Values from experiment

Researchers measured KCl (sylvite, average of literature measurements, mostly 20-35 C, 298 K) and found that its thermal conductivity is 6.7 W/(m K).
Researchers measured Ba8Ga16Ge30 (type-I clathrate, 298 K) and found that its thermal conductivity is 2.1 W/(m K).
Researchers measured B4C (373 K) and found that its thermal conductivity is 30 W/(m K).
Researchers measured BeO (ceramic, corrected to zero porosity, 1273 K) and found that its thermal conductivity is 20 W/(m K).
Researchers measured Co (373 K) and found that its thermal conductivity is 85 W/(m K).
Researchers measured Tb (273 K) and found that its thermal conductivity is 13 W/(m K).
Researchers measured ThC (298 K) and found that its thermal conductivity is 29 W/(m K).
Researchers measured BN (ceramic, hexagonal, hot-pressed, 97% BN, perpendicular to molding pressure, 589 K) and found that its thermal conductivity is 36 W/(m K).
Researchers measured Nd2S3 (α, approximate, 373 K) and found that its thermal conductivity is 2.9 W/(m K).
When Al2O3 (ceramic, 99.5% pure, 811 K) is measured, the thermal conductivity is 10 W/(m K).
When Si is measured, the thermal conductivity is 138 W/(m K).
Researchers measured BeO (ceramic, pore-free) and found that its thermal conductivity is 209 W/(m K).
When Tl (superconducting state, typical, depends on purity, 0.2 K) is measured, the thermal conductivity is 0.06 W/(m K).
When Y (293 K) is measured, the thermal conductivity is 15 W/(m K).
Researchers measured V2AlC (lattice part, 298 K) and found that its thermal conductivity is 19 W/(m K).
When H2O (ice, 223.15 K) is measured, the thermal conductivity is 2.8 W/(m K).